Laboratory data

As measured, SrF2 (Fm-3m, fluorite) is found to have a cohesive energy of 5.29 eV per atom.
Pt (sublimation energy at 0 K, 0 K) was studied experimentally, and its cohesive energy equals 5.41 eV per atom.
As measured, SrS is found to have a cohesive energy of 4.65 eV per atom.
As measured, Cs (heat of sublimation) is found to have a cohesive energy of 0.81004 eV per atom.
O2 (solid, heat of atomization at melting point) was studied experimentally, and its cohesive energy equals 2.6 eV per atom.
As measured, ThB4 (tetragonal, atomization energy from thermochemical data at 298 K, 298 K) is found to have a cohesive energy of 6.38 eV per atom.
MoO2 (monoclinic, 0 K) was studied experimentally, and its cohesive energy equals 5.9898 eV per atom.
As measured, Ge (Fd-3m, diamond, sublimation energy, Einstein model analysis) is found to have a cohesive energy of 3.83 eV per atom.
As measured, NaCl is found to have a cohesive energy of 3.3 eV per atom.
Ni was studied experimentally, and its cohesive energy equals 4.45 eV per atom.
As measured, Cs is found to have a cohesive energy of 0.817 eV per atom.
As measured, Ge (evaporation enthalpy of the crystal) is found to have a cohesive energy of 3.88 eV per atom.
As measured, BaCl2 is found to have a cohesive energy of 4.42 eV per atom.
Ru (0 K) was studied experimentally, and its cohesive energy equals 6.42 eV per atom.
La (0 K) was studied experimentally, and its cohesive energy equals 4.49 eV per atom.
Ta (heat of vaporization at room temperature, 298 K) was studied experimentally, and its cohesive energy equals 8.02 eV per atom.
As measured, InCl3 is found to have a cohesive energy of 2.92 eV per atom.
As measured, Sb (0 K) is found to have a cohesive energy of 2.7 eV per atom.
As measured, N (solid, heat of atomization of the solid at its melting point) is found to have a cohesive energy of 4.931 eV per atom.
As measured, I (heat of formation of gaseous atoms) is found to have a cohesive energy of 1.08 eV per atom.
W was studied experimentally, and its cohesive energy equals 9 eV per atom.
Ge was studied experimentally, and its cohesive energy equals 3.88 eV per atom.
Zr (sublimation enthalpy) was studied experimentally, and its cohesive energy equals 6.34 eV per atom.
RbF was studied experimentally, and its cohesive energy equals 3.68 eV per atom.